Table 9. Band gap of some solids
Material	$E_g$ (eV)
niobium disulfide	0
Li2ZnSnS4	2.87